The band gap of Cu2HgGeS4 is about 1.6 eV.

CuGaSe0.75Te1.25 is a semiconductor with a band gap of 1.44 eV.

It takes approximately 1.2 eV to lift an electron across the band gap of Sm2CuO4.

Cu2HgSnSe4 possesses a band gap of 0.17 eV.